Experimental results

| formula | melting point [°C], lab-measured |
|---|---|
| MnP | 1190 |
| TlCl (Pm-3m, cubic) | 430 |
| Na | 97 |
| K4CaSi3O9 (incongruent) | 1005 |
| Al2O3 (α) | 2048 |
| PFCl4 (molecular) | -63 |
| Gd3Ga5O12 (garnet, Nd-doped) | 1725 |
| Ta2Rh (σ, incongruent) | 1890 |
| Na3CrCl6 | 603 |
| Zr5Si3 (hexagonal) | 2250 |
| ZnCl2(H2O)4 | -30 |
| RbSr2Cl5 | 634 |
| ZrC (cubic face-centred) | 3530 |
| PbMoO4 (wulfenite) | 1065 |
| ZnIn2Te4 (incongruent, peritectic) | 800 |
| CdF2 (Fm-3m, C1 (fluorite)) | 1047 |